Reported measurements

## CeLi2P2 (P-3m1, anti-Ce2O2S (La2O3) type, for Ce-P)
Experimental results
bond length: 3 Å

## Bi1.2Pb0.8Sr2Y0.6Ca0.4Cu2O8 (Pnna, 2212-type, modulation-free, shortest, mixed Y/Ca site, to O2, for Y-O)
Experimental results
bond length: 2.4 Å

## Ni (Fm-3m, cubic closest packed (A1), for Ni-Ni)
Experimental results
bond length: 2.5 Å

## ZrSiS (for Zr-Si)
Experimental results
bond length: 2.8 Å